Experimental results

Measurements on Ta2O5 (film, sputtered at room temperature, 200-300 nm thick) yield a static permittivity of 29.